Experimental results

Experiment gives Mg a Young's modulus of 44 GPa.
Experiments find that Al2O3 (R-3c, α, sapphire, along 60° to c) has a Young's modulus of 345 GPa.
Experiments find that SiO2 (amorphous, fibre or wire) has a Young's modulus of 74 GPa.
Experiments find that Fe (polycrystal, soft, 293 K) has a Young's modulus of 212 GPa.
Experiment gives BeO (ceramic, hot pressed) a Young's modulus of 400 GPa.
Experiment gives SiO2 (amorphous, transparent fused silica, 293 K) a Young's modulus of 78 GPa.
Experiments find that W (Im-3m, bcc) has a Young's modulus of 400 GPa.
Experiment gives V (Im-3m, bcc) a Young's modulus of 126 GPa.
Experiment gives C (Fd-3m, film, diamond, polycrystalline optical-grade CVD film, average of six samples) a Young's modulus of 1180 GPa.
Experiment gives W2C (278 K) a Young's modulus of 414 GPa.
Experiment gives Ti0.5Nb0.5 (polycrystal, annealed 800 °C and water quenched) a Young's modulus of 85 GPa.
Experiment gives Al2O3 (ceramic, 99.5% alumina) a Young's modulus of 372 GPa.
Experiment gives Fe18.5Ni78.5Cr3 (polycrystal) a Young's modulus of 200 GPa.
Experiments find that Mg (polycrystal, hcp, as-cast and wrought) has a Young's modulus of 45 GPa.
Experiments find that Ag (polycrystal, fcc) has a Young's modulus of 78 GPa.
Experiment gives BiCuSeO (P4/nmm, 298 K) a Young's modulus of 76 GPa.
Experiment gives Al2O3 (ceramic, density 3.80 g/cm3) a Young's modulus of 345 GPa.
Experiments find that Si (polycrystal, isotropic aggregate, averaged from measured single-crystal elastic constants, 300 K) has a Young's modulus of 163 GPa.
Experiments find that Li0.12Na0.88TaO3 (Pnma, ceramic, orthorhombic Pbnm, hyper-fast quenched, textured ceramic) has a Young's modulus of 187 GPa.
Experiments find that ZrB2 (ceramic, hot-pressed at 1900 C, 6 um grains, 298 K) has a Young's modulus of 489 GPa.
Experiment gives Pd80Si20 (amorphous) a Young's modulus of 87 GPa.
Experiments find that Zr (annealed, 293 K) has a Young's modulus of 94 GPa.
Experiment gives Th a Young's modulus of 76 GPa.
Experiments find that KCl (polycrystal, cubic, polycrystal average from single-crystal data, 293 K) has a Young's modulus of 25 GPa.
Experiment gives Al2O3 (fiber) a Young's modulus of 390 GPa.
Experiment gives Ge (diamond structure, along [100], 298 K) a Young's modulus of 103 GPa.
Experiments find that Au (in tension) has a Young's modulus of 83 GPa.
Experiment gives C (diamond) a Young's modulus of 1170 GPa.
Experiments find that Ni (unmagnetised, soft, approximate value, 293 K) has a Young's modulus of 200 GPa.
Experiment gives Al2O3 (ceramic, 99.5% alumina) a Young's modulus of 363 GPa.
Experiment gives Cu (typical approximate value, possibly cold-worked) a Young's modulus of 124 GPa.
Experiments find that Ag (fcc) has a Young's modulus of 81 GPa.